K2Ag2GeSe4
Forbidden gap: 2.0 eV

Cu3AsSe4 (I-42m)
Forbidden gap: 0.88 eV